Laboratory data

formula	vacancy migration energy (measured) [eV]
LiF (Fm-3m, rocksalt, for Li)	0.71